Measured properties

By experiment, one obtains for BiFeO3 (distorted perovskite) a ferroelectric Curie temperature of 1090 K.
Measurements on Ba2.18Li0.64Nb5O15 (tungsten bronze) yield a ferroelectric Curie temperature of 863 K.
Measurements on KIO3 (trigonal) yield a ferroelectric Curie temperature of 485 K.
By experiment, one obtains for Pb3Fe2WO9 (perovskite, temperature of permittivity maximum) a ferroelectric Curie temperature of 190 K.